formula & method & refractive index \\
\hline
TiO2 (P42/mnm, film, at 500 nm, rutile, epitaxial film) & experiment & 2.84 \\
Na2B4O7 (amorphous, at 486 nm, fused borax glass) & experiment & 1.5216 \\
KTa0.5Nb0.5O3 (film, at 488 nm) & experiment & 2.275 \\
Na8Al6Si6O24Cl2 (at 535 nm, sodalite, natural mineral, Bolivia) & experiment & 1.4868 \\
Mg7(PO4)2(OH)8 (at 589 nm, least principal value) & experiment & 1.594 \\
MgAl2O4 (Fd-3m, at 589 nm, spinel, approximate average for gem material) & experiment & 1.72 \\
SrTiO3 (at 589 nm) & experiment & 2.41 \\
Na0.95Ca0.05Al1.05Si2.95O8 (at 589 nm, albite, least principal value) & experiment & 1.529 \\
ZnS (at 1000 nm) & experiment & 2.292 \\
ZnSe (at 10600 nm) & experiment & 2.403 \\
Al2O3 (sapphire, Ti-doped, in the basal plane) & experiment & 1.76 \\
SrS2O6(H2O)4 (at 589 nm, hexagonal, along c) & experiment & 1.5252 \\
Mg(NO3)2(H2O)6 (P21/c, at 589 nm, nitromagnesite, middle principal value) & experiment & 1.506 \\
Ti5Si4 (film, at 532 nm, 298 K) & experiment & 1.8 \\
Tl2Zn(SeO4)2(H2O)6 (at 589 nm, middle principal value) & experiment & 1.6539 \\
CaAl2O4(H2O)10 (at 589 nm, in the basal plane) & experiment & 1.48 \\